Reported measurements

Experiments find that Co2TiO4 (Fd-3m, spinel) has a unit cell of a = 8.445 Å.

Experiments find that SmOs4Sb12 (Im-3, filled skutterudite) has a unit cell of a = 9.301 Å.

Experiments find that K2CO3 (monoclinic) has a unit cell of a = 5.638 Å, b = 9.841 Å, c = 6.876 Å.

Experiment gives BaTiO3 (P4mm, tetragonal perovskite, 299 K) a unit cell of a = 3.993 Å, c = 4.039 Å.